compound, source, activation energy of diffusion [eV]
"InP (F-43m, zincblende, for Cd)", measured, 1.9
"La0.6Ca0.4Fe0.8Co0.2O3 (ceramic, for O, 885 to 1073 K)", measured, 0.64
"Cr2O3 (lattice diffusion, vacancy region at high oxygen activity, constant a(O2), for Cr, 1373 to 1573 K)", measured, 6
"Si (film, epitaxial layer, for Al, 1392 to 1663 K)", measured, 3.41